Experimental results

Q: What transverse speed of sound has been measured for Al2O3 (R-3c, α-Al2O3, adiabatic, Hill average of single-crystal constants, 300 K)?
A: 6.424 km/s.

Q: What transverse speed of sound has been measured for KCl (Fm-3m, rock salt, Hill average of single-crystal elastic constants, 297 K)?
A: 2.183 km/s.

Task: give the experimental result for InP (F-43m, zincblende, one of two shear modes, 300 K).
Answer: transverse speed of sound 2.16 km/s

Q: What transverse speed of sound has been measured for CaF2 (fluorite, along [111], 293 K)?
A: 3.95 km/s.

Task: give the experimental result for (Mg0.61Fe0.36Ca0.03)3Al2Si3O12 (garnet).
Answer: transverse speed of sound 4.97 km/s

Task: give the experimental result for Tl3VS4 (I-43m, cubic, polarised along a <110> direction, along c).
Answer: transverse speed of sound 0.873 km/s

Task: give the experimental result for In (along [001]).
Answer: transverse speed of sound 0.95 km/s

Q: What transverse speed of sound has been measured for Cu (273 K)?
A: 2.2 km/s.

Task: give the experimental result for CaCO3 (Pnma, aragonite).
Answer: transverse speed of sound 3.64 km/s

Task: give the experimental result for Mg2SiO4 (ringwoodite).
Answer: transverse speed of sound 5.78 km/s

Task: give the experimental result for CaCO3 (calcite).
Answer: transverse speed of sound 3.5 km/s

Q: What transverse speed of sound has been measured for NaBi(MoO4)2 (scheelite type, polarised along [100] or [010], along [001])?
A: 2.11 km/s.

Q: What transverse speed of sound has been measured for H2O (hexagonal, polarised along [010], along [100], 257 K)?
A: 1.9 km/s.

Q: What transverse speed of sound has been measured for CaMgSiO4 (monticellite)?
A: 3.96 km/s.

Q: What transverse speed of sound has been measured for Ne (polycrystal, solid)?
A: 0.633 km/s.

Task: give the experimental result for NaClO3 (cubic, Hill average of single-crystal constants, 298 K).
Answer: transverse speed of sound 2.358 km/s

Q: What transverse speed of sound has been measured for W (Im-3m, polycrystal, bcc, powder-sintered, density 18.780 g/cm3)?
A: 2.865 km/s.

Task: give the experimental result for Si.
Answer: transverse speed of sound 5.39 km/s

Task: give the experimental result for CaCO3 (aragonite).
Answer: transverse speed of sound 3.6 km/s

Task: give the experimental result for Pt.
Answer: transverse speed of sound 1.76 km/s

Task: give the experimental result for Mg2GeO4 (Pnma, polycrystal, olivine structure, bulk density 4.038 g/cm3).
Answer: transverse speed of sound 4.16 km/s

Task: give the experimental result for Pd64Ni16P20 (amorphous, 298 K).
Answer: transverse speed of sound 1.8 km/s

Q: What transverse speed of sound has been measured for Ni?
A: 3.15 km/s.

Q: What transverse speed of sound has been measured for MgAl2O4 (isotropic average from single-crystal moduli, 500 K)?
A: 5.46 km/s.

Q: What transverse speed of sound has been measured for TlGaS2 (along [100], 293 K)?
A: 1 km/s.

Q: What transverse speed of sound has been measured for BaF2 (Fm-3m, fluorite, Hill average, 298 K)?
A: 2.284 km/s.

Task: give the experimental result for Na0.91Ca0.09Al1.09Si2.91O8 (plagioclase, displacement along [001], along [100]).
Answer: transverse speed of sound 3.3 km/s

Q: What transverse speed of sound has been measured for NaI (cubic, polarised along [1-10], along [110], 298 K)?
A: 1.73 km/s.

Task: give the experimental result for Ce.
Answer: transverse speed of sound 1.3 km/s

Q: What transverse speed of sound has been measured for CaTiO3 (perovskite, isotropic aggregate)?
A: 5.07 km/s.

Task: give the experimental result for Mg3Al2Si3O12 (pyrope, isotropic average from elastic moduli, 298 K).
Answer: transverse speed of sound 5.02 km/s

Q: What transverse speed of sound has been measured for TeO2 (slow shear mode)?
A: 0.617 km/s.